Experimental results

- GaN (C on N site, neutral charge state, for C): defect level above the valence band (experimental) 0.29 eV
- Si (for B): defect level above the valence band (experimental) 0.046 eV
- ZnSe (acceptor, Se site, for As): defect level above the valence band (experimental) 0.7 eV
- Si (deep donor, (0/+), tetrahedral interstitial, for Fe): defect level above the valence band (experimental) 0.375 eV
- Ge (acceptor, A- state, for Ni): defect level above the valence band (experimental) 0.2 eV
- Al2O3 (sapphire, acceptor, thermal energy to free trapped hole, compensated crystals after UV excitation, for Mg, 220 to 300 K): defect level above the valence band (experimental) 0.7 eV
- Si (double donor, probably interstitial, for Ta): defect level above the valence band (experimental) 0.19 eV
- GaN (acceptor, hole trap in n-type, approximate, for Ga vacancy): defect level above the valence band (experimental) 0.9 eV
- Si (acceptor (0/-), DLTS activation energy, for CuH complex): defect level above the valence band (experimental) 0.54 eV
- GaP (isoelectronic donor, Bi on P site, for Bi): defect level above the valence band (experimental) 0.05 eV
- Si (donor, interstitial Cr, substitutional Al, for Cr-Al pair): defect level above the valence band (experimental) 0.45 eV
- BaTiO3 (thermal level, Fe3+/4+, for Fe): defect level above the valence band (experimental) 0.9 eV